Laboratory data

- NaAlSi3O8 (low albite, x2 parallel to b, x1 perpendicular to b and c): elastic constant C56 (experimental) 0.5 GPa